Experimental results

In the laboratory, Fe (133Cs impurity implanted at room temperature, unannealed, high-field site, for Cs) shows a hyperfine field of 276 kOe.

In the laboratory, NiFe0.5V1.5O4 (polycrystal, spinel, octahedral B site, average field, preliminary, for Ni) shows a hyperfine field of 71 kOe.

According to lab measurements, FeO(OH) (goethite, bulk goethite, for Fe, 77 K) has a hyperfine field of 496 kOe.

According to lab measurements, FeBr2 (P-3m1, CdI2 type, for Fe, 4.2 K) has a hyperfine field of 28 kOe.

According to lab measurements, CaTi0.20Fe0.80O2.60 (octahedral O1 site, for Fe, 4.2 K) has a hyperfine field of 530 kOe.

In the laboratory, CdCr2Se4 (Fd-3m, polycrystal, spinel, isotropic part, for Cr, 4.2 K) shows a hyperfine field of 182.5 kOe.

According to lab measurements, Fe2O3 (R-3c, powder, α (hematite), hematite phase in coal ash prepared at 750 °C in air, for Fe) has a hyperfine field of 514 kOe.

According to lab measurements, Er3Fe5O12 (garnet, tetrahedral site, for Fe, 303 K) has a hyperfine field of 389 kOe.

According to lab measurements, Fe2PO5 (I41/amd, β, filled lipscombite structure, Fe(III), first sextet, for Fe, 4.2 K) has a hyperfine field of 530 kOe.

In the laboratory, Cr0.3Co0.2Zn0.5Fe2O4 (Fd-3m, spinel, tetrahedral A site, for Fe, 298 K) shows a hyperfine field of 511.7 kOe.

According to lab measurements, CaFe2O4 (extrapolated to 0 K, two octahedral sites unresolved, for Fe, 0 K) has a hyperfine field of 485 kOe.

According to lab measurements, Co (fcc, near 0 K, for Co, 0 K) has a hyperfine field of 215 kOe.

According to lab measurements, Fe3.6Ni0.4N (face-centred B site, for Fe) has a hyperfine field of 220 kOe.

According to lab measurements, CuFe2O4 (tetragonal spinel, A site, for Fe, 298 K) has a hyperfine field of 508 kOe.

According to lab measurements, CoPt (fully ordered, order parameter S = 1, for Co, 4.2 K) has a hyperfine field of 117 kOe.

In the laboratory, Fe3Si (ordered Fe3Al type, D site, 8 Fe nearest neighbours, for Fe, 298 K) shows a hyperfine field of 310 kOe.

According to lab measurements, Pt0.03Co0.97 (for Pt) has a hyperfine field of 860 kOe.

According to lab measurements, FeS (troilite, for Fe, 298 K) has a hyperfine field of 313 kOe.

In the laboratory, Fe2B (body-centered tetragonal, one of two magnetically inequivalent Fe sites, at 4.2 or 77 K, for Fe) shows a hyperfine field of 244 kOe.

In the laboratory, NiFe0.5Cr1.5O4 (polycrystal, spinel, tetrahedral A site, average field, quenched, for Ni) shows a hyperfine field of 617 kOe.

According to lab measurements, NiCr2O4 (dilute Fe probe; value for 0 K, for Fe, 0 K) has a hyperfine field of 439 kOe.

According to lab measurements, Fe80P12.5C7.5 (amorphous, mean over broadened lines, for Fe, 4.2 K) has a hyperfine field of 282 kOe.

According to lab measurements, SmIr2 (for Ir, 4.2 K) has a hyperfine field of 93 kOe.

In the laboratory, CuFe2S3 (cubanite, for Fe, 80 K) shows a hyperfine field of 332 kOe.